Q: What density has been measured for CrB4 (theoretical density)?
A: 4.25 g/cm³.